- Li2SO4 (α, monoclinic): density (lab-measured) 2.21 g/cm³
- Na6Mg(SO4)4 (vanthoffite): density (lab-measured) 2.7 g/cm³
- Mg2SiO4 (orthorhombic): density (lab-measured) 3.21 g/cm³
- CaAl2Si2O7(OH)2(H2O) (lawsonite): density (lab-measured) 3.1 g/cm³
- CaTm2Te4 (rhombohedral): density (lab-measured) 6.27 g/cm³
- Cd4GeSe6 (monoclinic, experimental density): density (lab-measured) 5.57 g/cm³
- Se (298 K): density (lab-measured) 4.86 g/cm³
- U(PO4)(OH)(H2O)2.5 (vyacheslavite): density (lab-measured) 4.9 g/cm³
- S (rhombohedral, 298 K): density (lab-measured) 2.21 g/cm³
- GaTeCl: density (lab-measured) 4.17 g/cm³
- AgBiS2 (room-temperature phase, hexagonal, 298 K): density (lab-measured) 6.94 g/cm³
- La2O2SO4 (directly measured, not X-ray density): density (lab-measured) 5.56 g/cm³
- Mg6Si4O10(OH)8 (antigorite): density (lab-measured) 2.56 g/cm³
- Pt0.678Rh0.322 (298 K): density (lab-measured) 18.74 g/cm³
- NbH: density (lab-measured) 7.6 g/cm³
- Ca3Al2(SiO4)3 (garnet (grossularite)): density (lab-measured) 3.63 g/cm³